## Ti (polycrystal, β, lower-energy term of two, for Cr, 1223 to 1873 K)
Measured results
activation energy of diffusion: 35.1 kcal/mol

## Ag0.83Au0.17 (for Au, 903 to 1283 K)
Measured results
activation energy of diffusion: 47.3 kcal/mol

## Zr (polycrystal, β, for Ce, 1153 to 1873 K)
Measured results
activation energy of diffusion: 41.4 kcal/mol

## Ni (Fm-3m, fcc, 0.2-0.9 at.% Ti, for Ti, 1373 to 1553 K)
Measured results
activation energy of diffusion: 61.4 kcal/mol